La0.9Sr0.1Ga0.8Ni0.2O3 (ceramic, hexagonal distorted perovskite, LaNiO3 type, subcell; possible superlattice with doubled c) by measurement -> unit cell c = 6.66 Å
TmFe2O4 (R-3m, (1,1)-type) by measurement -> unit cell a = 3.47 Å
KAg(PO3)2 by measurement -> unit cell a = 7.49 Å, b = 13.18 Å, c = 6.04 Å
Nd (hexagonal close-packed, 293 K) by measurement -> unit cell a = 3.66 Å, c = 11.8 Å
MgY2S4 (MnY2S4 type) by measurement -> unit cell a = 12.6 Å, b = 12.73 Å, c = 3.77 Å
NaNdTiO4 (tetragonal) by measurement -> unit cell a = 3.76 Å, c = 12.79 Å
CdAl2S4 (I-4, defect chalcopyrite, 298 K) by measurement -> unit cell a = 5.56 Å, c = 10.32 Å
Ca(Cd0.5Re0.5)O3 (orthorhombic perovskite) by measurement -> unit cell a = 5.64 Å, b = 7.99 Å, c = 5.77 Å
HgPb2 (body-centred tetragonal) by measurement -> unit cell c = 4.51 Å
CdSe (P63mc, wurtzite) by measurement -> unit cell a = 4.3 Å, c = 7.01 Å
Fe0.36Rh0.64 (Fm-3m, fcc, annealed at 1000 C in vacuum) by measurement -> unit cell a = 3.76 Å
NH4Al(SO4)2 (P321) by measurement -> unit cell a = 4.72 Å, c = 8.22 Å
FeAs2 (löllingite) by measurement -> unit cell a = 2.86 Å, b = 5.26 Å
Mg0.47Tl0.53 (Pm-3m, B2, approximate composition) by measurement -> unit cell a = 3.63 Å
Cd (hexagonal) by measurement -> unit cell a = 2.97 Å, c = 5.61 Å
Li3BN2 (α, tetragonal) by measurement -> unit cell a = 4.64 Å, c = 5.26 Å
TbOCl (P4/nmm, PbFCl type) by measurement -> unit cell a = 3.93 Å
EuFeO3 (orthorhombic) by measurement -> unit cell a = 5.37 Å, b = 5.61 Å, c = 7.68 Å
Cd2Re2O7 (Fd-3m, Ca2Nb2O7 type, 298 K) by measurement -> unit cell a = 10.23 Å
Pb3O4 (minium) by measurement -> unit cell a = 8.81 Å, c = 6.57 Å
Si (cubic) by measurement -> unit cell a = 5.42 Å
Rb2MnBrCl3 (I4/mmm, powder, K2NiF4 type) by measurement -> unit cell a = 5 Å, c = 16.59 Å
Ca0.936Mg0.064CO3 (R-3c, calcite, biogenic magnesian calcite) by measurement -> unit cell a = 4.97 Å, c = 16.96 Å
Ag2FeSnSe4 (orthorhombic) by measurement -> unit cell a = 7.4 Å, b = 6.99 Å
Tl4SnS4 (monoclinic) by measurement -> unit cell a = 8.36 Å
Rb2Se(S2O3)2(H2O)1.5 (orthorhombic) by measurement -> unit cell a = 20.84 Å, b = 9.23 Å, c = 12.48 Å
Ni6Fe2(OH)16(SO4)(H2O)7 (hydrohonessite) by measurement -> unit cell a = 3.09 Å, c = 10.8 Å
NaAl3(PO4)2(OH)4(H2O)2 (wardite, tetragonal) by measurement -> unit cell c = 18.88 Å
PbSe (Fm-3m, NaCl type) by measurement -> unit cell a = 6.13 Å
PdBe5 (F-43m, face-centred cubic) by measurement -> unit cell a = 5.99 Å
Ca2Fe2O5 (srebrodolskite) by measurement -> unit cell a = 5.42 Å, b = 14.75 Å, c = 5.59 Å
Hg6Cl3O(OH) (Ia-3d, eglestonite) by measurement -> unit cell a = 16.04 Å